Experimental results

In the laboratory, Au0.495Cd0.505 (198Au tracer, for Au, 713 to 823 K) shows a diffusion prefactor D0 of 0.12 cm²/s.